Reported measurements

[measured] CsI: melting point = 907 K
[measured] PCl3: melting point = 179 K
[measured] TiO2: melting point = 2090 K
[measured] Mg3Sb2 (P-3m1, trigonal): melting point = 1500 K
[measured] UPt3: melting point = 1970 K
[measured] W (approximate): melting point = 3640 K
[measured] AsI3: melting point = 415 K
[measured] SiO2 (cristobalite): melting point = 2000 K